Laboratory data

composition, source, Curie temperature [K]
La0.9Pb0.1MnO3, measured, 235
C10MoCl5 (first-stage graphite intercalation compound), measured, 15
"Fe0.45Ni0.10Pt0.45 (P4/mmm, film, L1_0)", measured, 690
"PuAs (Fm-3m, NaCl type)", measured, 129
Na5Fe3F14 (α), measured, 76
CuCr2Se3.4Br0.6, measured, 345
YCo3 (crystalline compound), measured, 301
EuB6, measured, 15
"Mn1.75Mg0.25SnO4 (Fd-3m, spinel, average Mn valence 2.14)", measured, 53
"Pr0.5Sr0.5MnO3 (approximate; paramagnetic to ferromagnetic, antiferromagnetic at lower temperature)", measured, 265
Y2Ni6.7, measured, 58
"La0.65Ca0.35MnO3 (Pnma, polycrystal, orthorhombic perovskite, in 50 mT)", measured, 248
"NdFeMnO5 (Pbam, polycrystal, orthorhombic Pbam, approximate, minor secondary phases present)", measured, 110
"EuErCuTe3 (Cmcm, KZrCuS3 type, ferrimagnetic, from Néel fit of inverse susceptibility)", measured, 4.2
Dy0.7Er0.3Al2, measured, 47.5
CdCr2Se4, measured, 131